Experimental results

compound, source, resistivity [μΩ cm]
"In (tetragonal, given as conductivity)", experimental, 9.01
Al (293 K), experimental, 2.6
"In (ideal, residual resistivity subtracted, 273 K)", experimental, 8
"Cu0.683Ni0.317 (70 wt% Cu, 350 K)", experimental, 36.85
Re (293 K), experimental, 19.3
"RbC8 (conductivity, stage 1 intercalated graphite, along a, 298 K)", experimental, 10
Cd, experimental, 7.63
WC, experimental, 15
"Pt0.678Rh0.322 (polycrystal, annealed, composition converted from wt%, 293 K)", experimental, 20.8
"U (orthorhombic, along c, 298 K)", experimental, 26.2
W (1000 K), experimental, 24.93
"Au0.88Mg0.12 (disordered solid solution, probably at room temperature)", experimental, 15.9
ZrGe (298 K), experimental, 61.8
"Cu0.140Ni0.860 (15 wt% Cu, 100 K)", experimental, 13.49
Cu0.017Pd0.983 (273 K), experimental, 11.9
Rh, experimental, 4.29
"Cu0.946Au0.054 (polycrystal, 85 wt% Cu, 293 K)", experimental, 4.33
"TiC (ceramic, sintered, 293 K)", experimental, 100
"Zn (P63/mmc, hcp, 293 K)", experimental, 5.8
"Cu (polycrystal, annealed, commercial purity conductor, 293 K)", experimental, 1.724
Fe78Si9B13 (amorphous), experimental, 137
"NbC0.47 (hexagonal, 293 K)", experimental, 154
"Pt (fcc, 273 K)", experimental, 9.8
Fe0.052Ni0.948 (100 K), experimental, 3.34